compound	ordered moment (experimental) [μB]
NiO (spin moment gS, for Ni)	1.81
Ce0.98Y0.02PdAl (P-62m, powder, ZrNiAl type, amplitude of incommensurate modulated structure, for Ce, 1.3 K)	1.6
Mn (Fm-3m, γ (fcc), antiferromagnetic state, for Mn)	2.4
LaCrO3 (orthorhombic perovskite, for Cr)	2.5
USb (Fm-3m, rock-salt, for U)	2.82
SrHo2O4 (powder, CaFe2O4 type, only one of two inequivalent Ho sites; other site at most 0.2 muB, for Ho, along c, 0.045 K)	5
MnSb (induced, antiparallel to Mn moment, for Sb)	0.3
Ce2Fe14BH3.7 (P42/mnm, 4e site, for Fe, 30 K)	1.8